SrCu2O2 (p-type) | lab-measured | band gap 3.2 eV
Al2Te3 (P63mc, hexagonal) | lab-measured | band gap 2.2 eV
HgS (α) | lab-measured | band gap 2.0 eV
Hg0.8Cd0.2Te (F-43m, zincblende, direct, 77 K) | lab-measured | band gap 0.09 eV
CdSe (direct, low temperature) | lab-measured | band gap 1.84 eV
InP (direct, Gamma8 to Gamma6) | lab-measured | band gap 1.42 eV
SiC (hexagonal, 0 K) | lab-measured | band gap 3.03 eV
CdTe (zincblende) | lab-measured | band gap 1.56 eV
BiOI (indirect, optical absorption, 298 K) | lab-measured | band gap 1.89 eV
C (diamond) | lab-measured | band gap 5.49 eV
AgCl (Fm-3m, rock salt, indirect) | lab-measured | band gap 3.25 eV
TiO2 (I41/amd, anatase, indirect, 298 K) | lab-measured | band gap 3.2 eV
Ag2O (approximate) | lab-measured | band gap 1.35 eV
InAs (F-43m, zinc-blende, direct, 300 K) | lab-measured | band gap 0.35 eV
ZnO (P63mc, wurtzite, direct, 300 K) | lab-measured | band gap 3.27 eV
ZnO (hexagonal) | lab-measured | band gap 3.35 eV
CdS (300 K) | lab-measured | band gap 2.42 eV
Se (indirect, 300 K) | lab-measured | band gap 1.8 eV
NaNbO3 (photoconductivity) | lab-measured | band gap 3.4 eV
Si (Fd-3m, diamond, indirect, conductivity and mobility) | lab-measured | band gap 1.09 eV
Se (amorphous, film, stabilized a-Se, vacuum deposited) | lab-measured | band gap 2.2 eV
Y3Ga5O12 (Ia-3d, garnet, 298 K) | lab-measured | band gap 6.6 eV
SbTaO4 (powder) | lab-measured | band gap 3.7 eV
GaAs (zincblende, 300 K) | lab-measured | band gap 1.39 eV